Values from experiment

Fe (bcc) by measurement -> Curie temperature 782 °C
Ni (polycrystal, annealed, 99.5% commercial purity) by measurement -> Curie temperature 360 °C
Fe0.942Si0.058 (nominal 3% Si by weight, grain-oriented) by measurement -> Curie temperature 740 °C
NiFe2O4 (powder, inverse spinel, approximate, un-milled starting powder) by measurement -> Curie temperature 591 °C
NiFe2O4 (Fd-3m, spinel, approximate) by measurement -> Curie temperature 570 °C
Mg1.5FeTi0.5O4 (Fd-3m, polycrystal, spinel, slowly cooled from 1200 C) by measurement -> Curie temperature -70 °C
Fe (α) by measurement -> Curie temperature 756 °C
Er by measurement -> Curie temperature -253 °C
Fe2.9Ge2 (P63/mmc, powder, B8_2 (Ni2In type)) by measurement -> Curie temperature 144 °C
Ni0.478Fe0.522 (polycrystal, solid solution, composition converted from nominal wt%, annealed in H2 at 1140 C) by measurement -> Curie temperature 500 °C
Mn0.35Co0.15Al0.50 (Pm-3m, kappa phase (CsCl type)) by measurement -> Curie temperature 142 °C
Mn2Sb by measurement -> Curie temperature 277 °C
Fe0.87Ga0.13 (approximate) by measurement -> Curie temperature 720 °C
NiFe2O4 by measurement -> Curie temperature 580 °C
Ni0.933Co0.045Cr0.022 by measurement -> Curie temperature 410 °C
Mn0.5Zn0.5Fe2O4 by measurement -> Curie temperature 180 °C
Mn3.429Cr0.571N0.85725 (powder, perovskite type) by measurement -> Curie temperature 503 °C
Fe0.45Rh0.55 by measurement -> Curie temperature 340 °C
Fe3Al (Fm-3m, BiF3 type) by measurement -> Curie temperature 500 °C
Ba0.75Ca0.25Fe10.8Zn0.6Ti0.6O19 (powder) by measurement -> Curie temperature 263 °C
(NiO)0.482(ZnO)0.007(Fe2O3)0.511 (ceramic, spinel) by measurement -> Curie temperature 550 °C
Ni by measurement -> Curie temperature 345 °C
CrO2 (approximate) by measurement -> Curie temperature 120 °C
MnAlGe by measurement -> Curie temperature 245 °C